When Y3Al5O12 (Nd-doped, about 1e20 per cm3) is measured, the Poisson's ratio is 0.25.

Researchers measured Ge ((111) face, in-plane ratio of (111) plane, from elastic compliances) and found that its Poisson's ratio is 0.252.

When SiC (P63mc, 4H, 298 K) is measured, the Poisson's ratio is 0.21.

Researchers measured MgF2 and found that its Poisson's ratio is 0.27.

Researchers measured Fe (listed jointly for iron and steel) and found that its Poisson's ratio is 0.3.

When Mo (bcc, 298 K) is measured, the Poisson's ratio is 0.3.

Researchers measured V (Im-3m, polycrystal, bcc, derived from measured elastic moduli) and found that its Poisson's ratio is 0.35.

When Ge (along [100], 300 K) is measured, the Poisson's ratio is 0.26.

When Pb (from Voigt-averaged single-crystal elastic constants) is measured, the Poisson's ratio is 0.387.

Researchers measured Ge (p-type, stress along [111], along [111], 298 K) and found that its Poisson's ratio is 0.156.

When KNa3Al4Si4O16 (nepheline, hexagonal, Hill average from measured single-crystal stiffnesses, 298 K) is measured, the Poisson's ratio is 0.225.

When AgCl (face centered cubic) is measured, the Poisson's ratio is 0.4.

When SiC (β) is measured, the Poisson's ratio is 0.17.

When AuSn4 (polycrystal) is measured, the Poisson's ratio is 0.312.

Researchers measured ZrC and found that its Poisson's ratio is 0.196.

Researchers measured SiO2 and found that its Poisson's ratio is 0.082.